By experiment, one obtains for SnSO4 a unit cell of a = 7.115 Å, b = 8.799 Å, c = 5.319 Å.
Measurements on UAl3C3 (P63/mmc) yield a unit cell of a = 3.387 Å, c = 17.39 Å.
By experiment, one obtains for Gd2Fe14B (P42/mnm, 298 K) a unit cell of a = 8.777 Å.
Measurements on SmS0.55Sb0.45 (298 K) yield a unit cell of a = 6.07 Å.
By experiment, one obtains for YbMnB4 (298 K) a unit cell of a = 5.865 Å, b = 11.344 Å, c = 3.385 Å.
Measurements on Na6Sn2Se7 (monoclinic) yield a unit cell of a = 9.71 Å, b = 11.193 Å, c = 16.064 Å.
Measurements on ZrF4 (monoclinic) yield a unit cell of b = 9.87 Å, c = 7.64 Å.
Measurements on Cu1.77S (digenite, cubic, deformed fluorite, S-rich side, 298 K) yield a unit cell of a = 5.554 Å.
By experiment, one obtains for Na4Pb7 (cubic) a unit cell of a = 4.883 Å.
Measurements on WC0.82 (Fm-3m, β, fcc (B1)) yield a unit cell of a = 4.215 Å.
Measurements on RuPSe (arsenopyrite type, 298 K) yield a unit cell of a = 5.97 Å.
Measurements on Y (Im-3m, bcc, high-temperature form, above 1478 C) yield a unit cell of a = 4.08 Å.
Measurements on CsH5(PO4)2 yield a unit cell of a = 10.879 Å, b = 7.768 Å, c = 9.526 Å.
By experiment, one obtains for Zr (β, cI2, above 865 °C) a unit cell of a = 3.609 Å.
By experiment, one obtains for Cr2O3 (R-3c, corundum) a unit cell of a = 4.94 Å, c = 13.57 Å.
By experiment, one obtains for Na4B10O17(H2O)5 (nasinite) a unit cell of a = 12.015 Å, b = 6.518 Å, c = 11.173 Å.